Experimental results

NaFe3(SO4)2(OH)6 (at 589 nm, natrojarosite, in the basal plane) was studied experimentally, and its refractive index equals 1.832.
Li2K4Si6O15 (at 589 nm, least principal value) was studied experimentally, and its refractive index equals 1.51.
As measured, Lu3Al5O12 (Pr-doped) is found to have a refractive index of 1.84.
Be3Al2(SiO3)6 (at 589.3 nm, beryl, synthetic, along c) was studied experimentally, and its refractive index equals 1.56.
Al (at 600 nm, bulk metal) was studied experimentally, and its refractive index equals 0.97.
Al4Si4O10(OH)8 (at 589 nm, kaolinite, least principal value) was studied experimentally, and its refractive index equals 1.549.
As measured, Fe2SiO4 (Pnma, at 589 nm, fayalite, middle principal value) is found to have a refractive index of 1.869.
As measured, KFe(SO4)2(H2O)12 (at 589 nm, cubic) is found to have a refractive index of 1.482.
As measured, Ca5(AsO3OH)2(AsO4)2(H2O)9 (P-1, at 589 nm, ferrarisite, middle principal value) is found to have a refractive index of 1.572.
ZrO2 (at 589 nm, baddeleyite, natural mineral, 95.2 wt% ZrO2, middle principal value) was studied experimentally, and its refractive index equals 2.236.
CaCO3 (R-3c, at 2172 nm, calcite, in the basal plane, 291 K) was studied experimentally, and its refractive index equals 1.621.
As measured, BaCl2(H2O)2 (at 589 nm, monoclinic, least principal value) is found to have a refractive index of 1.635.
CdTe (film, at 700 nm) was studied experimentally, and its refractive index equals 3.18.
As measured, Fe3Al4(PO4)4(OH)6(H2O)2 (at 589 nm, gormanite, least principal value) is found to have a refractive index of 1.619.
CaSO4(H2O)0.5 (C2, at 589 nm, hemihydrate, monoclinic, least principal value) was studied experimentally, and its refractive index equals 1.559.
Mg3(PO4)2(H2O)22 (at 589 nm, middle principal value) was studied experimentally, and its refractive index equals 1.465.
Ca9(SiO4)4(OH)2 (at 589 nm, greatest principal value) was studied experimentally, and its refractive index equals 1.635.
As measured, (UO2)Si7O15 (at 589 nm, uranosilite, least principal value) is found to have a refractive index of 1.57.
As measured, Y2O3 (film) is found to have a refractive index of 1.9.
As measured, Ca4Al2O6(SO4)(H2O)12 (at 589 nm, monosulphate 12-hydrate, hexagonal, in the basal plane) is found to have a refractive index of 1.504.
InAs (at 620 nm, cubic) was studied experimentally, and its refractive index equals 4.101.
PbCl2 (film, visible) was studied experimentally, and its refractive index equals 2.2.
Zn4Si2O7(OH)2(H2O) (at 589 nm, calamine, greatest principal value) was studied experimentally, and its refractive index equals 1.636.
NaI (emission peak 415 nm) was studied experimentally, and its refractive index equals 1.85.
SnO2 (P42/mnm, at 589 nm, cassiterite, average of the mineral's range, in the basal plane) was studied experimentally, and its refractive index equals 2.
As measured, KNbO3 (at 632.8 nm, mm2, along c) is found to have a refractive index of 2.1687.
CdS (at 600 nm, hexagonal, along c) was studied experimentally, and its refractive index equals 2.511.
Mg5(SiO4)2F2 (at 589 nm, chondrodite, least principal value) was studied experimentally, and its refractive index equals 1.582.
Ca4O(PO4)2 (at 589 nm, middle principal value) was studied experimentally, and its refractive index equals 1.651.
Al2Si4O10(OH)2 (at 589 nm, pyrophyllite, least principal value) was studied experimentally, and its refractive index equals 1.553.
As measured, YbF3 (film, at 600 nm) is found to have a refractive index of 1.52.
As measured, MgSiO3 (at 589 nm, clinoenstatite) is found to have a refractive index of 1.66.